- Mn2SiO4: melting point (measured) 1327 °C
- YI3: melting point (measured) 965 °C
- Ca3Al2O6 (incongruent): melting point (measured) 1539 °C
- Zn(NO3)2(H2O)2 (congruent, salt hydrate): melting point (measured) 55.4 °C
- Zr: melting point (measured) 1855 °C
- Y3Al5O12: melting point (measured) 1930 °C
- CaSO4: melting point (measured) 1450 °C
- SeCl4 (vapour pressure above 1 atm): melting point (measured) 305 °C
- MnSb: melting point (measured) 840 °C
- Ge4As2Te7 (incongruent): melting point (measured) 493 °C
- ThC2 (γ, cubic): melting point (measured) 2655 °C
- ZnSe (cubic): melting point (measured) 1525 °C